Na2IrO3 (zigzag order) by measurement -> magnetic order antiferromagnetic